## Cu0.508Au0.492 (alloy, composition converted from wt%, 400 K)
Lab-measured results
resistivity: 15 μΩ cm

## Sn (bulk metal, 293 K)
Lab-measured results
resistivity: 12 μΩ cm

## Mg (solid at melting point, 924 K)
Lab-measured results
resistivity: 15 μΩ cm

## Au (printed as conductivity, 293 K)
Lab-measured results
resistivity: 2.2 μΩ cm

## Re (residual resistivity subtracted, 80 K)
Lab-measured results
resistivity: 2.5 μΩ cm

## Cr (aged electrolytic chromium, 80 K)
Lab-measured results
resistivity: 2 μΩ cm

## Re (1200 K)
Lab-measured results
resistivity: 78 μΩ cm

## Ce (298 K)
Lab-measured results
resistivity: 83 μΩ cm

## Mg0.991Al0.009 (polycrystal, 1 wt% Al, 273 K)
Lab-measured results
resistivity: 5.9 μΩ cm

## Pb (electrical conductivity, 293 K)
Lab-measured results
resistivity: 22 μΩ cm

## Au0.911Pd0.089 (polycrystal, 273 K)
Lab-measured results
resistivity: 5.2 μΩ cm

## KC36 (stage 3, conductivity, intercalated graphite, in the basal plane)
Lab-measured results
resistivity: 4.8 μΩ cm

## VC (293 K)
Lab-measured results
resistivity: 156 μΩ cm

## TiN (ceramic)
Lab-measured results
resistivity: 40 μΩ cm

## Al (soft, electrical conductor grade, 293 K)
Lab-measured results
resistivity: 2.8 μΩ cm

## Cu (conductivity, electrolytic, drawn and annealed in hydrogen, 371 K)
Lab-measured results
resistivity: 2.2 μΩ cm

## TiC0.81 (298 K)
Lab-measured results
resistivity: 104 μΩ cm

## Fe0.717Al0.283 (16 wt% Al)
Lab-measured results
resistivity: 153 μΩ cm

## ZrB2 (Czochralski-grown)
Lab-measured results
resistivity: 13 μΩ cm

## LuIn3 (Pm-3m, AuCu3 type, 300 K)
Lab-measured results
resistivity: 14 μΩ cm

## Cu0.989Ni0.011 (293 K)
Lab-measured results
resistivity: 2.9 μΩ cm

## ZrC (fcc)
Lab-measured results
resistivity: 63 μΩ cm

## Na (ideally pure element, intrinsic part, 295 K)
Lab-measured results
resistivity: 4.8 μΩ cm

## Cu0.9254Au0.0746 (300 K)
Lab-measured results
resistivity: 5.3 μΩ cm

## U (electrical conductivity, approximate, 298 K)
Lab-measured results
resistivity: 25 μΩ cm

## W (3273 K)
Lab-measured results
resistivity: 100 μΩ cm

## Ag0.798Pd0.202 (273 K)
Lab-measured results
resistivity: 10 μΩ cm

## W (3000 K)
Lab-measured results
resistivity: 99 μΩ cm

## Cu0.284Ni0.716 (300 K)
Lab-measured results
resistivity: 42 μΩ cm

## Ta (273 to 373 K)
Lab-measured results
resistivity: 15 μΩ cm

## Rh7B3 (293 K)
Lab-measured results
resistivity: 88 μΩ cm

## Fe (293 K)
Lab-measured results
resistivity: 10 μΩ cm